Laboratory data

Task: give the experimental result for C (film, at 4000 nm, diamond).
Answer: refractive index 2.38

Task: give the experimental result for Se (amorphous, constant over 2-10 um wavelength).
Answer: refractive index 2.4

Task: give the experimental result for SrBr2(H2O)6 (at 589 nm, along c).
Answer: refractive index 1.535

Q: What refractive index has been measured for LiNbO3 (at 589 nm, rhombohedral, in the basal plane, 298 K)?
A: 2.3007.

Q: What refractive index has been measured for BaNi(CN)4(H2O)4 (at 589 nm, least principal value)?
A: 1.569.

Task: give the experimental result for Al2SiO5 (at 589 nm, kyanite, natural mineral, least principal value).
Answer: refractive index 1.713

Q: What refractive index has been measured for Al2(SO4)3(H2O)18 (monoclinic, single value listed)?
A: 1.474.

Q: What refractive index has been measured for ZnGeP2 (n_infinity, electronic long-wavelength limit, in the basal plane)?
A: 3.121.

Q: What refractive index has been measured for BeO (median index)?
A: 1.73.

Task: give the experimental result for Si (at 1400 nm).
Answer: refractive index 3.49

Task: give the experimental result for Al(OH)3 (at 589 nm, gibbsite, least principal value).
Answer: refractive index 1.568

Task: give the experimental result for ZnSe (at 6000 nm).
Answer: refractive index 2.4258

Q: What refractive index has been measured for Al2(SO4)2(OH)2(H2O)9 (at 589 nm, lapparentite, least principal value)?
A: 1.46.

Task: give the experimental result for NH4H2PO4 (at 316.4 nm, along c).
Answer: refractive index 1.5075

Q: What refractive index has been measured for Ca(OH)2?
A: 1.57.

Task: give the experimental result for AgGaS2 (I-42d, chalcopyrite, mid-infrared).
Answer: refractive index 2.4

Q: What refractive index has been measured for Mg3La2(NO3)12(H2O)24 (at 656 nm, in the basal plane)?
A: 1.518.

Task: give the experimental result for Ca2Mn(AsO4)2(H2O)2 (P21/c, at 589 nm, brandtite, middle principal value).
Answer: refractive index 1.711

Q: What refractive index has been measured for ZrO2 (film, evaporated film, visible)?
A: 2.1.

Q: What refractive index has been measured for K2Mg(SO4)2(H2O)6 (at 656.3 nm, picromerite, middle principal value)?
A: 1.4607.

Task: give the experimental result for Mg3Pr2(NO3)12(H2O)24 (at 589 nm, greatest principal value).
Answer: refractive index 1.5255

Task: give the experimental result for Zr(SO4)2(H2O)4 (at 589 nm, zircosulfate, orthorhombic).
Answer: refractive index 1.646

Q: What refractive index has been measured for ZnS (at 4300 nm)?
A: 2.25.

Q: What refractive index has been measured for CaF2 (at 800 nm)?
A: 1.431.